The band gap in BaIrO₃ amounts to 0.15 eV.

KBa₂Ta₃O₁₀ is known to have a band gap of around 3.5 eV.